Experimental results

[experimental] Ti0.898Fe0.102 (Im-3m, bcc, 11.7 wt% Fe, for Fe, 1122 to 1469 K): diffusion prefactor D0 = 2.14 cm²/s
[experimental] Fe (Fm-3m, γ, fcc, for V): diffusion prefactor D0 = 4 cm²/s
[experimental] Ti (Im-3m, bcc, iodide Ti, purity >99.9%, Fe-59 tracer, for Fe, 1177 to 1557 K): diffusion prefactor D0 = 0.0085 cm²/s
[experimental] Nb (for Zr): diffusion prefactor D0 = 2.2 cm²/s
[experimental] Si (interstitial, for Ni, 1073 to 1573 K): diffusion prefactor D0 = 0.002 cm²/s
[experimental] CdS (for Cu, 573 to 973 K): diffusion prefactor D0 = 0.012 cm²/s
[experimental] Pb0.8Tl0.2 (for Pb, 480 to 596 K): diffusion prefactor D0 = 0.647 cm²/s
[experimental] SnZn2O4 (spinel, for Sn): diffusion prefactor D0 = 230000 cm²/s
[experimental] Tl (hcp, for Ag, in the basal plane, 388 to 493 K): diffusion prefactor D0 = 0.038 cm²/s
[experimental] Mg (P63/mmc, hcp, self-diffusion, for Mg): diffusion prefactor D0 = 1.3 cm²/s
[experimental] Fe (dilute, for Si, 1184 to 1665 K): diffusion prefactor D0 = 0.2 cm²/s
[experimental] W (for Mo, 1909 to 2658 K): diffusion prefactor D0 = 1.4 cm²/s
[experimental] MgAl2O4 (spinel, for Mg): diffusion prefactor D0 = 200 cm²/s
[experimental] Ti (for H): diffusion prefactor D0 = 0.018 cm²/s
[experimental] CsCl (for Cl, 550 to 730 K): diffusion prefactor D0 = 1.51 cm²/s
[experimental] Pb (effective diffusivity from AuPb3 precipitation in supersaturated Pb(Au), far below extrapolated high-temperature diffusivity, for Au, 293 to 403 K): diffusion prefactor D0 = 45 cm²/s
[experimental] Fe0.75Ni0.25 (polycrystal, for Fe, 1323 to 1603 K): diffusion prefactor D0 = 71 cm²/s
[experimental] Ni0.802Co0.198 (57Co tracer, for Co, 853 to 1253 K): diffusion prefactor D0 = 0.32 cm²/s
[experimental] BeO (for Be, 1998 to 2273 K): diffusion prefactor D0 = 1.1e-06 cm²/s
[experimental] Cu2O (for Cu, 1073 to 1323 K): diffusion prefactor D0 = 0.12 cm²/s
[experimental] Zn (P63/mmc, hcp, for Zn, along c, 573 to 692 K): diffusion prefactor D0 = 0.1 cm²/s
[experimental] Nb0.10Zr0.90 (polycrystal, for Zr, 1473 to 1773 K): diffusion prefactor D0 = 0.028 cm²/s
[experimental] Ti (Im-3m, polycrystal, β, higher-energy term of two listed, for V, 1173 to 1818 K): diffusion prefactor D0 = 1.4 cm²/s
[experimental] NaCl (for Na): diffusion prefactor D0 = 3.13 cm²/s
[experimental] KBr (low-temperature extrinsic term of two-exponential fit, thermal annealing, for Na, 573 to 883 K): diffusion prefactor D0 = 1.3e-07 cm²/s
[experimental] SiO2 (quartz, for O): diffusion prefactor D0 = 190 cm²/s
[experimental] Ni0.9756Ti0.0244 (polycrystal, for Ni, 1202 to 1501 K): diffusion prefactor D0 = 2.24 cm²/s
[experimental] Nb (bcc, Nb-95 tracer, for Nb, 1973 to 2603 K): diffusion prefactor D0 = 1.3 cm²/s
[experimental] Zr (polycrystal, β, for C, 1373 to 1873 K): diffusion prefactor D0 = 0.0357 cm²/s
[experimental] CdSe (cadmium pressure 0.1 atm, for Se, 973 to 1273 K): diffusion prefactor D0 = 1300000 cm²/s
[experimental] Fe (fcc, for Ni): diffusion prefactor D0 = 0.5 cm²/s
[experimental] Au0.5Ni0.5 (for Au, 1078 to 1213 K): diffusion prefactor D0 = 0.09 cm²/s